Measured properties

## Cu0.88Al0.12 (for Al, 1073 K)
Lab-measured results
activation energy of diffusion: 48 kcal/mol